{"formula": "MgAl2O4 (ceramic, spinel, 373 K)", "source": "experimental", "thermal conductivity [W/(m K)]": 17}
{"formula": "Nb (1000 K)", "source": "experimental", "thermal conductivity [W/(m K)]": 64}
{"formula": "H2O (ice, approximate value)", "source": "experimental", "thermal conductivity [W/(m K)]": 2.16}
{"formula": "ZrO2 (ceramic, approximate, 1773 K)", "source": "experimental", "thermal conductivity [W/(m K)]": 2.5}
{"formula": "Si3N4 (ceramic, hot pressed, 293 K)", "source": "experimental", "thermal conductivity [W/(m K)]": 25}
{"formula": "Ag (99.9% purity, 273 to 373 K)", "source": "experimental", "thermal conductivity [W/(m K)]": 429}
{"formula": "Al2O3 (manufacturer's data)", "source": "experimental", "thermal conductivity [W/(m K)]": 24}
{"formula": "SiC (ceramic, hot-pressed at 5.5 GPa and 1500 C)", "source": "experimental", "thermal conductivity [W/(m K)]": 65.3}